composition, source, isomer shift [mm/s]
"Pt0.3Cu0.7 (99 keV transition, relative to Pt metal, for Pt, 4.2 K)", experimental, -0.72
"FeCr2O4 (spinel, centre shift vs Fe, tetrahedral Fe2+, for Fe, 298 K)", experimental, 0.9
"Sn0.33NbS2 (relative to BaSnO3, for Sn, 300 K)", experimental, 3.78
"Fe0.33NbS2 (relative to Fe metal, for Fe, 78 K)", experimental, 0.92
"FeGe2 (relative to alpha-Fe; precipitate phase in Ge with 0.8% Fe, for Fe, 298 K)", experimental, 0.31
"Sb2O4 (α, Sb(V) site, relative to 121Sb in SnO2, for Sb, 80 K)", experimental, 0.61
"FeS2 (Pa-3, pyrite, relative to bcc iron, low spin Fe(II), for Fe)", experimental, 0.3
"SnF4 (relative to beta-Sn, mean of doublet, for Sn)", experimental, -3.1
"Se (amorphous, dilute 129I probe from Te parent, relative to Na129I, for I)", experimental, 1.26
"Sr0.95Ca0.05Fe0.5Co0.5O2.67 (cubic perovskite, against alpha-Fe, nucleogenic 57Fe on Co sites, doublet B of three-doublet fit, for Fe, 298 K)", experimental, -0.02
"Zn2TiO4 (inverse spinel, centre shift including second-order Doppler shift, relative to wurtzite ZnO, site 4 of 4, for Zn)", experimental, -0.0497
"FeN0.111 (austenite (fcc), vs α-Fe at RT; Fe with 1 N in first shell, m in second; ordered-structure fit, for Fe)", experimental, 0.11